Measured properties

Experiments find that In2S3 (298 K) has a band gap of 2.28 eV.
Experiments find that Ga0.28In0.72As0.6P0.4 (298 K) has a band gap of 0.95 eV.
Experiments find that CdS (direct) has a band gap of 2.58 eV.
Experiment gives B (thermal gap from intrinsic conduction above 200 C, intrinsic electrical conductivity) a band gap of 1.4 eV.